Ba₄In₈Sb₁₆ is a narrow-gap material with a band gap of around 0.1 eV.

For Ca₂Sb₂O₇, the band gap is 4.02 eV.